In the laboratory, Mg (293 K) shows a thermal conductivity of 168 W/(m K). In the laboratory, Cr (bcc, 300 K) shows a thermal conductivity of 90 W/(m K). In the laboratory, Sn2P2S6 (component along Cartesian axis 1, 298 K) shows a thermal conductivity of 0.5 W/(m K). In the laboratory, Gd3Al5O12 (Ia-3d, garnet, 300 K) shows a thermal conductivity of 9.8 W/(m K). According to lab measurements, SiO2 (amorphous, 190 K) has a thermal conductivity of 1.1 W/(m K). According to lab measurements, LiYF4 (Tm-doped laser crystal) has a thermal conductivity of 7.2 W/(m K). In the laboratory, MoS2 (few-layer, in the basal plane, 298 K) shows a thermal conductivity of 52 W/(m K). According to lab measurements, KCl (artificial crystal, 285 K) has a thermal conductivity of 6.5 W/(m K). In the laboratory, Ni (103 K) shows a thermal conductivity of 156 W/(m K). In the laboratory, Ti (commercial purity, 273 to 373 K) shows a thermal conductivity of 16 W/(m K). According to lab measurements, CaCO3 (R-3c, calcite, along c, 273 K) has a thermal conductivity of 5.5 W/(m K). According to lab measurements, Pd (1200 K) has a thermal conductivity of 88 W/(m K). In the laboratory, Al2O3 (ceramic, 99.5% purity, 673 K) shows a thermal conductivity of 14 W/(m K). According to lab measurements, Ag3.9Mo9Se11 (total, nominal Ag content, 300 K) has a thermal conductivity of 0.8 W/(m K). In the laboratory, Si3N4 (ceramic, sintered reaction-bonded, with Y2O3 and MgO additives) shows a thermal conductivity of 177 W/(m K). In the laboratory, Mg2Al4Si5O18 (ceramic, cordierite, sintered body of density 2.3 g/cm3, 0-1% water absorption, 573 K) shows a thermal conductivity of 2.6 W/(m K). In the laboratory, Ba7.77Al15.16Si31.07 (clathrate, lattice part, electronic part subtracted by Wiedemann-Franz, approximate, 298 K) shows a thermal conductivity of 1.2 W/(m K). In the laboratory, GaP (cubic, 300 K) shows a thermal conductivity of 100 W/(m K). According to lab measurements, CsBi4Te6 (approximate, along perpendicular to layers, 298 K) has a thermal conductivity of 0.5 W/(m K). In the laboratory, Ni (99.4% Ni, 293 K) shows a thermal conductivity of 69 W/(m K). According to lab measurements, Te (in the basal plane, 573.2 K) has a thermal conductivity of 1.5 W/(m K). According to lab measurements, Ti5Si3 (298 K) has a thermal conductivity of 15 W/(m K). In the laboratory, Ti (hcp) shows a thermal conductivity of 22 W/(m K). According to lab measurements, SrTiO3 has a thermal conductivity of 10 W/(m K). In the laboratory, Si shows a thermal conductivity of 138 W/(m K). In the laboratory, Zr (700 K) shows a thermal conductivity of 18 W/(m K). In the laboratory, CaCO3 (R-3c, calcite, along c, 298 K) shows a thermal conductivity of 5 W/(m K). In the laboratory, Th (300 K) shows a thermal conductivity of 49 W/(m K). In the laboratory, Al2O3 (film, 300 nm film, in-plane, converted from thermal diffusivity, 298 K) shows a thermal conductivity of 4.5 W/(m K). According to lab measurements, ZrC (Fm-3m, cubic, NaCl-type) has a thermal conductivity of 19 W/(m K). In the laboratory, Fe3Si (293 K) shows a thermal conductivity of 17 W/(m K). According to lab measurements, MnSi1.72 (along [100], 293 K) has a thermal conductivity of 3.7 W/(m K).